Values from experiment

[experimental] CuS (298 K): formation enthalpy = -53.14 kJ/mol
[experimental] NaBH4 (298 K): formation enthalpy = -183.3 kJ/mol